MgFe2O4 (Fd-3m, spinel) | experimental | Curie temperature 700 K